## SeO2 (at 589 nm, in the basal plane)
Experimental results
refractive index: 1.8

## (NH4)2Zn(SO4)2(H2O)6 (at 656 nm, greatest principal value)
Experimental results
refractive index: 1.5

## Al7(BO3)(SiO4)3O3 (at 589 nm, dumortierite, least principal value)
Experimental results
refractive index: 1.7

## CaAl2Si2O8 (at 589 nm, orthorhombic, synthetic, least principal value)
Experimental results
refractive index: 1.6

## LiNb0.19Ta0.81O3 (at 900 nm, in the basal plane, 293 K)
Experimental results
refractive index: 2.2

## KH2PO4 (long-wavelength electronic limit n_inf, extrapolated, in the basal plane)
Experimental results
refractive index: 1.5

## K2Ca2(SO4)3 (at 589 nm, calcium langbeinite, orthorhombic, least principal value)
Experimental results
refractive index: 1.5

## KBr (at 750 nm, cubic)
Experimental results
refractive index: 1.5

## KCl (Fm-3m, at 760.8 nm, sylvine, 293 K)
Experimental results
refractive index: 1.5

## Na2Mg3Fe2Si8O22(OH)2 (C2/m, at 589 nm, magnesioriebeckite, greatest principal value)
Experimental results
refractive index: 1.7

## P (tetragonal, greatest principal value)
Experimental results
refractive index: 3.1

## Sb2O3 (film, at 2500 nm, indicative, varies with preparation)
Experimental results
refractive index: 1.8

## Si (infrared)
Experimental results
refractive index: 3.4

## CaZn2Si2O7(H2O) (at 589 nm, junitoite)
Experimental results
refractive index: 1.7

## (In0.53Ga0.47As)0.83(In0.52Al0.48As)0.17 (film, at 1550 nm, lattice-matched to InP)
Experimental results
refractive index: 3.5

## K2S2O6 (at 1709 nm, along c)
Experimental results
refractive index: 1.5

## CaSiO3 (at 589 nm, wollastonite, natural mineral, about 3% of Ca replaced by Fe, Mn, Mg, Na, greatest principal value)
Experimental results
refractive index: 1.6

## PbTe (film, infrared, hot substrate)
Experimental results
refractive index: 5.5

## ThSiO4 (I41/amd, thorite, along c)
Experimental results
refractive index: 1.9

## CaCl2 (at 589 nm, orthorhombic, middle principal value)
Experimental results
refractive index: 1.6

## Co (at 589 nm)
Experimental results
refractive index: 2.1

## Al4C3 (at 589 nm, in the basal plane)
Experimental results
refractive index: 2.7

## As2S3 (amorphous, at 1060 nm, glass)
Experimental results
refractive index: 2.4

## La (at 578 nm, in vacuum)
Experimental results
refractive index: 1.7

## Ge (Fd-3m, diamond, 300 K)
Experimental results
refractive index: 4

## SiO2 (at 300 nm, α-quartz, in the basal plane)
Experimental results
refractive index: 1.6

## SiO2 (amorphous, at 1.22364e+06 nm, fused silica, at 245 GHz)
Experimental results
refractive index: 2

## Ca3Fe2O6(CaSO4)3(H2O)32 (at 589 nm, mean index)
Experimental results
refractive index: 1.5

## MgO (at 535 nm, periclase, synthetic)
Experimental results
refractive index: 1.7

## Li2CO3 (at 589 nm, monoclinic, greatest principal value)
Experimental results
refractive index: 1.6

## K2Pt(CN)6 (middle principal value)
Experimental results
refractive index: 1.5

## ThO2 (film, at 550 nm, sputtered film)
Experimental results
refractive index: 2